FeSO4(H2O)5 (siderotil) was studied experimentally, and its density equals 2.15 g/cm³.